Experimental results

K2ZrSi6O15 (P-1, dalyite, calculated from measured cell) was studied experimentally, and its density equals 2.8 g/cm³.

As (native arsenic) was studied experimentally, and its density equals 5.7 g/cm³.

CsAl(SeO4)2(H2O)12 was studied experimentally, and its density equals 2.2 g/cm³.

As measured, Gd (Im-3m, β, bcc, high-temperature phase) is found to have a density of 7.8 g/cm³.